Laboratory data

Researchers measured U3Ni3Sb4 (I-43d, polycrystal, Y3Au3Sb4 type, Curie-Weiss fit above 100 K, for U) and found that its effective paramagnetic moment is 3.6 μB.
When KMn0.195Ni0.805F3 (average over Mn and Ni) is measured, the effective paramagnetic moment is 3.9 μB.
When UAl4 (Curie-Weiss fit, no diamagnetic correction, for U, 293 to 923 K) is measured, the effective paramagnetic moment is 3.2 μB.
Researchers measured UAs (for U) and found that its effective paramagnetic moment is 3.4 μB.
When ErFe4P12 (Im-3, filled skutterudite, per formula unit, one rare-earth atom, for Er) is measured, the effective paramagnetic moment is 9.6 μB.
When TbRhIn5 (for Tb, along [100]) is measured, the effective paramagnetic moment is 10 μB.
When Ni(NH3)6Cl2 (for Ni, 300 K) is measured, the effective paramagnetic moment is 3.1 μB.
When TmCo2Si2 (I4/mmm, for Tm) is measured, the effective paramagnetic moment is 6.9 μB.
Researchers measured DyNiSi2 (Cmcm, CeNiSi2 type, for Dy) and found that its effective paramagnetic moment is 11 μB.
When La2NiO4 (approximate, high-temperature Curie-Weiss region above 200 K, for Ni) is measured, the effective paramagnetic moment is 3 μB.
Researchers measured YBa2Cu3O6.49 (polycrystal, orthorhombic, fit includes temperature-independent susceptibility, for Cu) and found that its effective paramagnetic moment is 0.3 μB.
When CoTe2 (for Co, 90 to 723 K) is measured, the effective paramagnetic moment is 2.8 μB.